Reported measurements

[measured] Cd (isothermal, 300 K): bulk modulus = 45.4 GPa
[measured] Lu (adiabatic, 293 K): bulk modulus = 48 GPa
[measured] Au (Vinet fit, 300 K): bulk modulus = 167.5 GPa
[measured] LiScSi2O6 (P21/c, high-pressure P21/c clinopyroxene, high-pressure phase, K0 referred to zero pressure): bulk modulus = 85 GPa
[measured] CeO2 (powder, cerianite, isothermal, K' assumed 4): bulk modulus = 230 GPa
[measured] (ZrO2)0.835(Y2O3)0.165 (Fm-3m, fluorite, adiabatic, Hill average from single-crystal constants, 298 K): bulk modulus = 197 GPa
[measured] Ar (solid, isothermal, 70 K): bulk modulus = 1.51 GPa
[measured] Y (P63/mmc, α, hcp): bulk modulus = 41.2 GPa
[measured] Mg2SiO4 (wadsleyite (β)): bulk modulus = 172.6 GPa
[measured] Al2SiO5 (Pnnm, andalusite): bulk modulus = 158 GPa
[measured] ZnS (F-43m, polycrystal, B3, 10 um grains, fit over 0 to 9 GPa): bulk modulus = 68 GPa
[measured] Mg (P63/mmc, hcp): bulk modulus = 33.1 GPa